CaCl2(H2O)6 by measurement -> melting point 28 °C
AuZn (Pm-3m, β, CsCl type) by measurement -> melting point 751 °C
Eu by measurement -> melting point 829 °C
Zn (cph) by measurement -> melting point 420 °C
CsIO3 by measurement -> melting point 565 °C
U0.823Zr0.177Al2 (Fd-3m, MgCu2 type (C15), solidus) by measurement -> melting point 1570 °C
Mn5Si3 by measurement -> melting point 1280 °C
LiYbF4 (congruent) by measurement -> melting point 850 °C